Reported measurements

Tb (α, 298 K) | experimental | density 8.253 g/cm³
PbO (litharge, tetragonal, specific gravity) | experimental | density 9.14 g/cm³
FeWO4 (P2/c, ferberite) | experimental | density 7.518 g/cm³
Fe (Im-3m, α (bcc), 295 K) | experimental | density 7.877 g/cm³
H2O (hexagonal, 273 K) | experimental | density 0.9168 g/cm³
Na3KAl4Si4O16 (nepheline) | experimental | density 2.6 g/cm³
Se (red, 298 K) | experimental | density 4.48 g/cm³
U3O8 (α, orthorhombic) | experimental | density 8.39 g/cm³
AlPO4 (berlinite) | experimental | density 2.65 g/cm³
CoSi (P213, FeSi type) | experimental | density 6.592 g/cm³
Bi2Te3 | experimental | density 7.642 g/cm³
BaCeSn2Se6 (orthorhombic, calculated from X-ray cell) | experimental | density 6.087 g/cm³
GeO2 (hexagonal, quartz structure) | experimental | density 4.228 g/cm³
ZrBr3 (P63/mcm, hexagonal) | experimental | density 4.52 g/cm³
S (molecular S8) | experimental | density 2.07 g/cm³
NaInBP2O8(OH) (monoclinic, calculated from X-ray cell) | experimental | density 3.513 g/cm³
LaSi2 (β) | experimental | density 5.1 g/cm³
LiAlSi2O6 (spodumene, typical value for gem-quality natural crystals) | experimental | density 3.18 g/cm³
Xe (solid, solid at the melting point) | experimental | density 3.41 g/cm³
FeCO3 (siderite) | experimental | density 3.95 g/cm³
MnGeO3 (Pbca, orthopyroxene (enstatite type)) | experimental | density 4.777 g/cm³
MgSO4(H2O)7 (specific gravity at 60/60 F) | experimental | density 1.68 g/cm³
Ca6Si6O17(OH)2 (P2/c, xonotlite) | experimental | density 2.7 g/cm³
UO2 (given as specific gravity) | experimental | density 10.96 g/cm³
Nb3B4 (Immm, D7b, orthorhombic) | experimental | density 7.33 g/cm³
AlO(OH) (boehmite) | experimental | density 3.071 g/cm³
FeIn2S4 (Fd-3m, spinel, 298 K) | experimental | density 4.49 g/cm³
Ca3Fe2(SiO4)3 (Ia-3d, andradite garnet, natural mineral) | experimental | density 3.83 g/cm³
SrO2(H2O2)2 (α, monoclinic) | experimental | density 3.164 g/cm³
V (298 K) | experimental | density 6 g/cm³
TeF6 (solid at -191 C, 82 K) | experimental | density 4.009 g/cm³
K1.6Mg0.6Al10.4O17 (β''-Al2O3) | experimental | density 3.36 g/cm³